The band gap is 3.38 eV for Cs2CdGe3S8 and 0.55 eV for Cd3P2.